As measured, KAlSi3O8 (at 589 nm, orthoclase) is found to have a birefringence of 0.005. KNO3 (at 589 nm, niter) was studied experimentally, and its birefringence equals 0.172. As measured, Te (at 10600 nm) is found to have a birefringence of 1.45. As measured, Al2O3 (R-3c, at 589 nm, corundum) is found to have a birefringence of 0.008. As measured, Rb2Ni(SeO4)2(H2O)6 (at 589 nm, monoclinic Tutton's salt) is found to have a birefringence of 0.0192. HgO (at 671 nm, montroydite, greatest minus least index, Li light) was studied experimentally, and its birefringence equals 0.28. SnO2 (cassiterite, natural gem) was studied experimentally, and its birefringence equals 0.1. As measured, Be3Al2Si6O18 (at 589 nm, beryl, aquamarine variety) is found to have a birefringence of 0.004. Li2SO4(H2O) (P21, at 1064 nm) was studied experimentally, and its birefringence equals 0.024. SiO2 (quartz, citrine and smoky quartz) was studied experimentally, and its birefringence equals 0.009. TiO2 (P42/mnm, at 2400 nm, rutile) was studied experimentally, and its birefringence equals 0.241. CdGeAs2 (positive (ne > no)) was studied experimentally, and its birefringence equals 0.096. As measured, Ca5(PO4)3(OH) (hydroxylapatite) is found to have a birefringence of 0.007. KAlSi3O8 (at 589 nm, orthoclase) was studied experimentally, and its birefringence equals 0.01. As measured, K(Li1.5Al1.5)(Si3Al)O10(OH)2 (trilithionite) is found to have a birefringence of 0.02. SiO2 (at 589 nm, α-cristobalite) was studied experimentally, and its birefringence equals 0.003.